[experimental] BiFe0.95Zr0.05O3 (R3c, ceramic, R3c distorted perovskite, hexagonal axes, X-ray density, 298 K): density = 8.37 g/cm³